Laboratory data

Measurements on Al2O3 (R-3c, at 589 nm, ruby, Cr-doped (ruby)) yield a birefringence of 0.008.
By experiment, one obtains for NaPO3(H2O)2 (at 589 nm, triclinic) a birefringence of 0.009.
Measurements on Sb2S3 (Pnma, at 610 nm, stibnite, difference of two measured principal indices) yield a birefringence of 0.61.
By experiment, one obtains for CaSiO3 (wollastonite, average value for the natural mineral) a birefringence of 0.013.
By experiment, one obtains for BaTeMo2O9 (at 499654 nm, β, monoclinic, size of n_z - n_y (dielectric axes), n_y larger, at 0.6 THz) a birefringence of 0.97.
By experiment, one obtains for MnCO3 (at 589 nm, rhodochrosite) a birefringence of 0.22.
Measurements on Fe2(SO4)3(H2O)9 (at 589 nm, coquimbite) yield a birefringence of 0.006.
Measurements on PbCuSO4(OH)2 (linarite) yield a birefringence of 0.05.